Reported measurements

composition, source, ferroelectric Curie temperature [K]
Sr2KNb5O15 (tetragonal tungsten bronze type), experimental, 437
"CuCrO2 (R-3m, polycrystal, delafossite, spin-driven, onset at magnetic ordering, approximate)", experimental, 24
"MnWO4 (P2/c, huebnerite, magnetically induced, on cooling into AF2 spin-spiral phase)", experimental, 12.7
"BaTiO3 (ceramic, cubic-tetragonal transition, on heating)", experimental, 399.8
KBa2Nb5O15 (tetragonal), experimental, 651
"KIO3 (polycrystal, improper ferroelectric, phase I-II transition)", experimental, 486
"CuO (C2/c, monoclinic, spin-driven ferroelectricity)", experimental, 230
"BaTiO3 (ceramic, approximate, lightly donor-doped (Sb) ceramic)", experimental, 393